## TlBr (at 33000 nm, residual-ray band)
Experimental results
reflectance: 13.1 %

## Cr (at 563.5 nm)
Experimental results
reflectance: 65.6 %

## Pb5Sb8S17 (C2/c, at 400 nm, plagionite, R2, higher reflectance of anisotropic section)
Experimental results
reflectance: 43.4 %

## NiAs (P63/mmc, niccolite, visible light, along c)
Experimental results
reflectance: 48 %

## Pt (Fm-3m, at 400 nm, fcc, natural mineral, polished section)
Experimental results
reflectance: 57 %

## Al (film, at 650 nm, fresh vacuum-evaporated surface)
Experimental results
reflectance: 90.3 %

## CoAsS (P213, cobaltite, orange light)
Experimental results
reflectance: 52.3 %

## Al (at 10600 nm, polished surface, typical value)
Experimental results
reflectance: 98 %

## Co3S4 (at 546 nm, linnaeite)
Experimental results
reflectance: 49.5 %

## Bi (R-3m, green light, mean over orientations)
Experimental results
reflectance: 67.5 %

## GaSb (at 826.6 nm, derived from measured dielectric function)
Experimental results
reflectance: 39.8 %

## Os (at 193 nm)
Experimental results
reflectance: 55 %

## MoO2 (film, at 2700 nm, CVD from dioxydichloride)
Experimental results
reflectance: 44 %

## Ag (film, at 320 nm, approximate, near minimum)
Experimental results
reflectance: 4 %

## Sb2S3 (at 700 nm, stibnite, maximum)
Experimental results
reflectance: 40 %

## NaF (at 25000 nm, polished surface)
Experimental results
reflectance: 56 %